Laboratory data

EuB2O4 was studied experimentally, and its unit cell equals a = 6.59 Å, b = 12.06 Å, c = 4.34 Å. Pb(BrO3)2(H2O) was studied experimentally, and its unit cell equals a = 8.952 Å, b = 7.709 Å, c = 9.379 Å. As measured, CoSe (P63/mmc, NiAs type) is found to have a unit cell of a = 3.629 Å, c = 5.301 Å. Dy2O2SO4 (powder, orthorhombic) was studied experimentally, and its unit cell equals b = 4.024 Å.